{"formula": "In4Te3 (In4Se3 type)", "source": "lab-measured", "unit cell": "a = 15.55 Å, b = 12.7 Å, c = 4.46 Å"}
{"formula": "ZnMn2Te4 (Fd-3m, spinel, sample contains ZnTe and unknown impurity)", "source": "lab-measured", "unit cell": "a = 11 Å"}
{"formula": "Cu31Sn8 (cubic)", "source": "lab-measured", "unit cell": "a = 17.956 Å"}
{"formula": "Li0.65Zn0.2Ti0.2V0.15Fe1.8O4 (Fd-3m, ceramic, spinel)", "source": "lab-measured", "unit cell": "a = 8.353 Å"}
{"formula": "Ca2SiO4 (P63/mmc, belite α)", "source": "lab-measured", "unit cell": "a = 5.42 Å, c = 7.027 Å"}
{"formula": "Ni2TiAl (Fm-3m, L2_1 (Heusler))", "source": "lab-measured", "unit cell": "a = 5.85 Å"}
{"formula": "Pr4Si3S12 (rhombohedral)", "source": "lab-measured", "unit cell": "a = 19.11 Å, c = 7.93 Å"}
{"formula": "Mg7Si8O22(OH)2 (anthophyllite)", "source": "lab-measured", "unit cell": "a = 18.61 Å, b = 18.01 Å, c = 5.24 Å"}